Experiment gives NaCaPO4 (buchwaldite) a unit cell of a = 20.4 Å, b = 5.41 Å, c = 9.16 Å.